Measured properties

compound, source, unit cell
"Rb2KC60 (fcc, sample No. 1 of two with same nominal composition)", lab-measured, a = 14.336 Å
RuAl2 (TiSi2 type), lab-measured, "a = 8.015 Å, b = 4.715 Å, c = 8.78 Å"